Reported measurements

As measured, NaCa2Mg5Si7AlO22F2 (at 589 nm, fluor-edenite, monoclinic amphibole, least principal value) is found to have a refractive index of 1.605.
As measured, Na0.6Ca0.4Al1.4Si2.6O8 (at 589 nm, plagioclase (andesine), greatest principal value) is found to have a refractive index of 1.557.
As measured, ZnSe (at 10600 nm, CVD material) is found to have a refractive index of 2.403.
As measured, SrS (at 589 nm, 298 K) is found to have a refractive index of 2.107.